Experimental results

compound & method & Vickers hardness [kgf/mm²] \\
\hline
C (Fd-3m, diamond) & experiment & 10600 \\
TiC & experiment & 2600 \\
WC & experiment & 2300 \\
CeB6 & experiment & 1900 \\